Laboratory data

Researchers measured NaCl (halite, isotropic polycrystalline average) and found that its longitudinal speed of sound is 4.5 km/s.
Researchers measured V (cubic, along [100], 298 K) and found that its longitudinal speed of sound is 6.15 km/s.
Researchers measured Mo (Im-3m, polycrystal, bcc) and found that its longitudinal speed of sound is 6.47 km/s.
When Ni (along [111]) is measured, the longitudinal speed of sound is 6.47 km/s.
Researchers measured Fe (Im-3m, α, 298 K) and found that its longitudinal speed of sound is 5.93 km/s.
When LiF (along [111], 293 K) is measured, the longitudinal speed of sound is 7.6 km/s.
When Se (amorphous, 290 K) is measured, the longitudinal speed of sound is 1.84 km/s.
When Dy (298 K) is measured, the longitudinal speed of sound is 2.96 km/s.
Researchers measured SiC (ceramic, average over several tests) and found that its longitudinal speed of sound is 12.2 km/s.
Researchers measured Mg2SiO4 (forsterite, along [100]) and found that its longitudinal speed of sound is 10.11 km/s.
When Co (polycrystal, fcc + hcp, cast, mixed 33% fcc and 67% hcp) is measured, the longitudinal speed of sound is 5.749 km/s.
When Ca10Mg2Al4Si9O34(OH)4 (idocrase) is measured, the longitudinal speed of sound is 7.11 km/s.